Laboratory data

- Bi (400 K): thermal conductivity (experimental) 7.03 W/(m K)
- UO2 (1000 K): thermal conductivity (experimental) 3.9 W/(m K)
- Al (Fm-3m, fcc, 473 K): thermal conductivity (experimental) 217 W/(m K)
- Al6Si2O13 (ceramic, mullite): thermal conductivity (experimental) 2.6 W/(m K)